When Na (371 K) is measured, the resistivity is 6.86 μΩ cm.
When Pb0.90Bi0.10 (annealed, 10 wt% Bi, 273 K) is measured, the resistivity is 29.43 μΩ cm.
Researchers measured Rh (film, fcc, plated, 293 K) and found that its resistivity is 5.1 μΩ cm.
When W (polycrystal, worked sintered rod, 2.5 mm diameter, minimum value) is measured, the resistivity is 5.4 μΩ cm.
When Cu0.081Pd0.919 (5 wt% Cu, 293 K) is measured, the resistivity is 20.75 μΩ cm.
Researchers measured HfC (cubic (A1)) and found that its resistivity is 37 μΩ cm.
When V (Im-3m, bcc, 283 K) is measured, the resistivity is 19.5 μΩ cm.
Researchers measured Mg (zinc-free, 195.15 K) and found that its resistivity is 2.97 μΩ cm.
When Au (Fm-3m, fcc, printed as conductivity, 293 K) is measured, the resistivity is 2.35 μΩ cm.
Researchers measured Sb (film, electrodeposited from cyanide solution) and found that its resistivity is 32 μΩ cm.
When Cu (77 K) is measured, the resistivity is 0.25 μΩ cm.
Researchers measured Cu0.7Zn0.3 (293 K) and found that its resistivity is 7 μΩ cm.
Researchers measured Pd2Si (in the basal plane, 293 K) and found that its resistivity is 18.91 μΩ cm.
Researchers measured Cu0.853Mn0.147 (nominal composition, converted from wt%) and found that its resistivity is 48.21 μΩ cm.
When Po (α, 303 K) is measured, the resistivity is 50 μΩ cm.
When Al (bulk) is measured, the resistivity is 2.4 μΩ cm.
Researchers measured Au (293 K) and found that its resistivity is 2.19 μΩ cm.
Researchers measured Al64Cu20Co15Si1 (decagonal quasicrystal, along periodic axis, along c, 298 K) and found that its resistivity is 50 μΩ cm.
When Al (near room temperature, 298 K) is measured, the resistivity is 2.6548 μΩ cm.
Researchers measured Sm (273 K) and found that its resistivity is 90 μΩ cm.
When NbC (298 K) is measured, the resistivity is 51.02 μΩ cm.
Researchers measured Fe (pure, 293 K) and found that its resistivity is 9.8 μΩ cm.
Researchers measured NbB2 (hexagonal) and found that its resistivity is 34 μΩ cm.
Researchers measured Au (heading says room temperature, text says near 0 C) and found that its resistivity is 2.04 μΩ cm.